Measured properties

composition, source, bulk modulus [GPa]
"Mg3.6Al0.8Si3.6O12 (majorite, isothermal, pressure derivative assumed 4)", measured, 159.8
Tl (I), measured, 35.9
Fe, measured, 178
Fe2TiO4 (spinel), measured, 121
"Be (Rydberg-Vinet fit, updated ruby pressure scale, 300 K)", measured, 113.4
LiCrO2, measured, 161
AgBr (195 K), measured, 41.95
Pb (298 K), measured, 44
"HgTe (F-43m, zincblende)", measured, 42.3
"BaSO4 (Pnma, barite, Reuss value from single-crystal elastic constants, 298 K)", measured, 52.9
Sb, measured, 38.2
ZrC, measured, 209